Task: give the experimental result for Ca3(VO4)2 (R3c, II, trigonal, r22).
Answer: Pockels coefficient -0.7 pm/V

Task: give the experimental result for KH2PO4 (largest reported component).
Answer: Pockels coefficient 10.5 pm/V

Task: give the experimental result for InP (F-43m, at 1500 nm, zincblende, r41, clamped).
Answer: Pockels coefficient -1.68 pm/V

Task: give the experimental result for NH4IO3 (III, orthorhombic, r43).
Answer: Pockels coefficient 4.9 pm/V